Band-gap energy
- antimony sulfide (Sb2S3): 1.7 eV
- cobalt diantimonide (CoSb2): 0.17 eV
- cesium antimonide (Cs3Sb): 1.6 eV
- Sb2Os: 0.2 eV